Measured properties

| formula | bond length [Å], experimental |
|---|---|
| Pd5B2 (C2/c, Mn5C2 type, shortest, for Pd-B) | 2.18 |
| CsFeS2 (Immm, shorter of two distances, for Fe-S) | 2.18 |
| BiOCl (bismoclite, four equal distances, for Bi-O) | 2.32 |
| CrTe (NiAs type, for Cr-Te) | 2.77 |
| CsIO3 (Pm-3m, perovskite, for Cs-O) | 3.3 |
| AgF (Fm-3m, NaCl type, for Ag-F) | 2.45 |
| Mn7SbAsO12 (Imma, manganostibite, shortest As-O, for As-O) | 1.641 |
| Rh2O3 (R-3c, I, corundum, shorter of two Rh-O distances, for Rh-O, 298 K) | 2.03 |
| NaWO3 (perovskite, for Na-O) | 2.73 |
| Nd (hexagonal, for Nd-Nd, 298 K) | 3.66 |
| Fe2SiO4 (Pnma, α (olivine), average silicon-oxygen distance, for Si-O) | 1.636 |
| Yb0.5Eu0.5Fe2O4 (R-3m, YbFe2O4 type, shortest Fe-O, to apical O(1), for Fe-O) | 1.925 |
| MnO2 (Pnma, ramsdellite, pyramidal oxygen, one bond, for Mn-O) | 1.89 |
| FeCl2(H2O)4 (P21/c, shorter Fe-O distance, for Fe-O) | 2.09 |
| CuCl2(H2O)2 (for Cu-Cl, 298 K) | 2.275 |
| LuFe2O4 (C2/m, mean over distorted FeO5 bipyramid, for Fe-O, 300 K) | 2.04 |